Values from experiment

In the laboratory, Se (amorphous) shows a Poisson's ratio of 0.33.
In the laboratory, Pd shows a Poisson's ratio of 0.372.
According to lab measurements, Dy (P63/mmc, A3 (hcp)) has a Poisson's ratio of 0.245.
According to lab measurements, Be (298 K) has a Poisson's ratio of 0.024.
According to lab measurements, B4C (298 K) has a Poisson's ratio of 0.19.
In the laboratory, Al2O3 (ceramic, nominal, density 3.69 g/cm3, not fully dense) shows a Poisson's ratio of 0.21.
According to lab measurements, Bi0.5Sb1.5Te3 (zone melted, textured, along zone-melting direction) has a Poisson's ratio of 0.24.
According to lab measurements, GaSb (F-43m, zincblende) has a Poisson's ratio of 0.31.
In the laboratory, SmS (Fm-3m, NaCl type, transverse strain along [1-10], along [110]) shows a Poisson's ratio of 0.435.
According to lab measurements, Gd3Sc2Ga3O12 (garnet) has a Poisson's ratio of 0.28.
According to lab measurements, CsI (adiabatic, Hill average of single-crystal elastic constants, 298 K) has a Poisson's ratio of 0.255.
In the laboratory, LiCl (Fm-3m, rock salt, from stiffness constants, along [100]) shows a Poisson's ratio of 0.31.
In the laboratory, AlAs shows a Poisson's ratio of 0.27.
According to lab measurements, Cu2O (Cu2O type, Hill average from single-crystal elastic constants) has a Poisson's ratio of 0.455.
According to lab measurements, Si3N4 (amorphous, 298 K) has a Poisson's ratio of 0.27.
According to lab measurements, SiO2 (amorphous, isotropic solid, 290 K) has a Poisson's ratio of 0.17.
In the laboratory, Au (-S12/S11 from single-crystal elastic constants, along [100], 298 K) shows a Poisson's ratio of 0.46.
In the laboratory, Sn (polycrystal, cast, 291 K) shows a Poisson's ratio of 0.33.
In the laboratory, Ge (n-type, stress along [111], along [111], 298 K) shows a Poisson's ratio of 0.156.
According to lab measurements, Fe (polycrystal, bcc, Voigt average from single-crystal elastic constants) has a Poisson's ratio of 0.275.
In the laboratory, ZnO (P63mc, wurtzite, Hill average from single-crystal constants, 293 K) shows a Poisson's ratio of 0.357.
In the laboratory, Ge2Se3 (amorphous, glass) shows a Poisson's ratio of 0.258.
According to lab measurements, ZnO (P63mc, wurtzite, average computed from measured stiffnesses) has a Poisson's ratio of 0.35.
In the laboratory, Si3N4 (ceramic, hot-pressed, HS-130 grade with sintering additive, 298 K) shows a Poisson's ratio of 0.22.